- UO2 (uraninite, synthetic): density (experimental) 10.95 g/cm³
- CsBr (Pm-3m, CsCl type): density (experimental) 4.438 g/cm³
- Ag8SnSe6 (theoretical density from X-ray cell): density (experimental) 7.12 g/cm³
- Al2O3 (R-3c, corundum, specific gravity, synthetic white): density (experimental) 3.99 g/cm³